Reported measurements

| composition | elastic constant C13 [GPa], measured |
|---|---|
| In (bct, 429.7 K) | 39.5 |